{"formula": "Zn0.9Co0.05Li0.1O (film, 298 K)", "source": "experimental", "saturation magnetisation [T]": 0.012}
{"formula": "Y2.35Eu0.65Fe3.8Ga1.2O12 (film, garnet, epitaxial film, 298 K)", "source": "experimental", "saturation magnetisation [T]": 0.016}
{"formula": "Fe0.65Co0.35 (35% Co, 298 K)", "source": "experimental", "saturation magnetisation [T]": 2.4}
{"formula": "EuO (Fm-3m, NaCl type, approximate)", "source": "experimental", "saturation magnetisation [T]": 2.4}
{"formula": "Fe (saturation induction, 99.95 wt% Fe commercial ingot)", "source": "experimental", "saturation magnetisation [T]": 2.1}
{"formula": "Fe0.651Ni0.349", "source": "experimental", "saturation magnetisation [T]": 1.3}
{"formula": "Co (hexagonal, 298 K)", "source": "experimental", "saturation magnetisation [T]": 1.8}
{"formula": "Co (0 K)", "source": "experimental", "saturation magnetisation [T]": 1.8}